Measured properties

In the laboratory, FeV2O4 (spinel) shows a Curie-Weiss temperature of 95 K.

According to lab measurements, CrCl2 (fit above 225 K) has a Curie-Weiss temperature of -116 K.

According to lab measurements, ZnMn2O4 has a Curie-Weiss temperature of -450 K.

According to lab measurements, Ni (fit over 500 to 850 C) has a Curie-Weiss temperature of 650 K.

According to lab measurements, TmAl3 has a Curie-Weiss temperature of -19 K.

In the laboratory, Ni (Fm-3m, fcc) shows a Curie-Weiss temperature of 650 K.

According to lab measurements, EuF2 (cubic) has a Curie-Weiss temperature of -5 K.

In the laboratory, Fe (Im-3m, bcc) shows a Curie-Weiss temperature of 1100 K.

In the laboratory, MnO shows a Curie-Weiss temperature of -680 K.

In the laboratory, Eu3S4 shows a Curie-Weiss temperature of 15 K.

According to lab measurements, TbNi2Si2 has a Curie-Weiss temperature of 16 K.

According to lab measurements, Ho2PdSi3 has a Curie-Weiss temperature of 5 K.